Q: What electron mobility has been measured for InP (n-type, 6.3e15 cm-3 sample, Hall, 77 K)?
A: 23400 cm²/(V s).

Task: give the experimental result for Ge0.07GaN (P63mc, film, 1.3e+18 carriers per cm³, wurtzite, n-type, polycrystalline, sputtered at 400 C, 120 W, Hall).
Answer: electron mobility 7 cm²/(V s)

Task: give the experimental result for GaAs (zincblende, Hall, 300 K).
Answer: electron mobility 9200 cm²/(V s)

Task: give the experimental result for ZnO (film, 2.5e+20 carriers per cm³, n-type, as-deposited, undoped, Hall).
Answer: electron mobility 9.43 cm²/(V s)

Task: give the experimental result for HgS (cinnabar, natural crystal, maximum value, along c, 300 K).
Answer: electron mobility 30 cm²/(V s)

Task: give the experimental result for In2O3 (film, 1.7e+19 carriers per cm³, sol-gel film, Hall).
Answer: electron mobility 5.9 cm²/(V s)

Q: What electron mobility has been measured for Mg2Si (300 K)?
A: 370 cm²/(V s).

Task: give the experimental result for InP (1.2e+08 carriers per cm³, undoped, annealed, semi-insulating, Fe-contaminated, Hall).
Answer: electron mobility 4020 cm²/(V s)

Task: give the experimental result for InSb (approximate, 298 K).
Answer: electron mobility 70000 cm²/(V s)

Q: What electron mobility has been measured for InSb (nearly pure, intrinsic, 300 K)?
A: 80000 cm²/(V s).

Q: What electron mobility has been measured for InP (F-43m, cubic ZnS, light-mass electrons, 300 K)?
A: 4800 cm²/(V s).

Task: give the experimental result for Cd3As2 (tetragonal, n-type, pulled crystal, Hall, 297 K).
Answer: electron mobility 13650 cm²/(V s)

Task: give the experimental result for Pb0.847Ag0.003Sn0.15Se (Fm-3m, 3.5e+19 carriers per cm³, rock-salt, n-type, Sb-doped, Ag counter-doped, Hall, 298 K).
Answer: electron mobility 425 cm²/(V s)

Q: What electron mobility has been measured for CdS (highest observed, lattice-scattering-limited, Hall, 100 K)?
A: 3000 cm²/(V s).

Task: give the experimental result for Si (film, 1e+16 carriers per cm³, n-type, 1.0 um (111) film on (111) spinel, Hall).
Answer: electron mobility 480 cm²/(V s)

Task: give the experimental result for ZnO (film, 8.9e+17 carriers per cm³, n-type, grown at 15 mTorr oxygen on sapphire, Hall, 300 K).
Answer: electron mobility 12 cm²/(V s)

Q: What electron mobility has been measured for Bi2Te3 (film, (015)-oriented film, in-plane, approximate value, 298 K)?
A: 20 cm²/(V s).

Q: What electron mobility has been measured for InP (film, 1e+20 carriers per cm³, Se-doped n-type LPE layer, Hall, 300 K)?
A: 451 cm²/(V s).

Task: give the experimental result for AlAs (F-43m, 1e+17 carriers per cm³, zincblende, approximate, doping about 1e17 cm-3, 300 K).
Answer: electron mobility 400 cm²/(V s)

Task: give the experimental result for Bi2Te3 (R-3m, tetradymite, 298 K).
Answer: electron mobility 1140 cm²/(V s)

Task: give the experimental result for GaN (film, 1.5e+18 carriers per cm³, n-type, Si-doped epitaxial film on sapphire, Hall).
Answer: electron mobility 320 cm²/(V s)

Q: What electron mobility has been measured for Cu0.076WO3 (5e+18 carriers per cm³, n-type, Hall, 300 K)?
A: 6 cm²/(V s).

Task: give the experimental result for In2O3 (film, possibly H-doped, ALD at 140 C, highest value).
Answer: electron mobility 111 cm²/(V s)

Q: What electron mobility has been measured for Ag2Te (α, monoclinic)?
A: 10000 cm²/(V s).

Task: give the experimental result for Si (Fd-3m, diamond, n-type, 1e16 cm-3 impurities, approximate, 300 K).
Answer: electron mobility 1200 cm²/(V s)

Task: give the experimental result for Ga0.47In0.53As (film, 1e+15 carriers per cm³, n-type, VPE-grown, 300 K).
Answer: electron mobility 10050 cm²/(V s)

Q: What electron mobility has been measured for GaP (purest available material, drift, 300 K)?
A: 160 cm²/(V s).

Task: give the experimental result for MgGa2O4 (2e+18 carriers per cm³, spinel, n-type, maximum measured, Hall, 298 K).
Answer: electron mobility 7 cm²/(V s)

Q: What electron mobility has been measured for Zn2In2O5 (film, 5e+20 carriers per cm³, approximate value, Hall)?
A: 30 cm²/(V s).

Task: give the experimental result for InAs (F-43m, zincblende, high-purity, 300 K).
Answer: electron mobility 22600 cm²/(V s)

Q: What electron mobility has been measured for ZnO (film, Al-doped (target with 1 wt% Al2O3), sputtered in Ar/O2, vacuum annealed at 450 C)?
A: 49 cm²/(V s).

Task: give the experimental result for ZnO (8e+13 carriers per cm³, hydrothermal 50 mm wafer, Hall).
Answer: electron mobility 200 cm²/(V s)